formula	standard entropy (measured) [cal/(mol K)]
BaH2 (298 K)	15
Ag2S (298 K)	35
NH4VO3 (298 K)	34
As (metallic arsenic, 298 K)	8.4
Ag2O2 (298 K)	28
GaS (298 K)	14
NaClO4 (298 K)	34
CuSO4(H2O) (A, 298 K)	35
SnO2 (298 K)	12
C (diamond, 298 K)	0.57